Values from experiment

Task: give the experimental result for NbN.
Answer: superconducting temperature -256.65 °C